Reported measurements

Q: What unit cell has been measured for HfBe2 (P6/mmm, AlB2 type)?
A: a = 3.783 Å, c = 3.163 Å.

Q: What unit cell has been measured for MoTe2 (P63/mmc, 2H, slightly Te-deficient, MoTe2-x with x 0.01 to 0.1)?
A: a = 3.519 Å, c = 13.964 Å.

Task: give the experimental result for Fe0.970Ni0.030 (powder, α, 1937 angstrom scale, probably kX units, 288 K).
Answer: unit cell a = 2.862 Å

Q: What unit cell has been measured for CuTbS2 (monoclinic)?
A: b = 6.72 Å, c = 7.02 Å.